## MoN (δ, hexagonal)
Experimental results
bulk modulus: 345 GPa

## LiCl (Fm-3m, NaCl type, mean cation polyhedral modulus, equals crystal's by symmetry)
Experimental results
bulk modulus: 31.5 GPa